{"formula": "U (orthorhombic, 300 K)", "source": "experimental", "resistivity [μΩ cm]": 30.9}
{"formula": "NbN (300 K)", "source": "experimental", "resistivity [μΩ cm]": 54}